Values from experiment

## MgO (298.15 K)
Experimental results
heat capacity: 37 J/(mol K)

## Al (typical conductor material)
Experimental results
heat capacity: 24 J/(mol K)

## S (monoclinic, mean over range, 273 to 325 K)
Experimental results
heat capacity: 24 J/(mol K)

## Ca(NO3)2(H2O)2 (298 K)
Experimental results
heat capacity: 232 J/(mol K)

## Rb (298 K)
Experimental results
heat capacity: 31 J/(mol K)

## UO3(H2O)2 (298.15 K)
Experimental results
heat capacity: 172 J/(mol K)

## V2O5 (298 K)
Experimental results
heat capacity: 128 J/(mol K)

## Al (mean over range, 273 to 373 K)
Experimental results
heat capacity: 25 J/(mol K)